As measured, K2Hg6S7 (congruent) is found to have a melting point of 556 °C. As measured, CaCl2(H2O)6 (semi-congruent (incongruent, to lower hydrate)) is found to have a melting point of 28 °C.